Laboratory data

Researchers measured Ni(NO3)2(H2O)6 and found that its density is 2.1 g/cm³. Researchers measured InSb (cubic, at the melting point) and found that its density is 5.7 g/cm³. When CaBr2(H2O)6 (P-31m, I13) is measured, the density is 2.3 g/cm³. When Na (solid near melting point) is measured, the density is 0.95 g/cm³.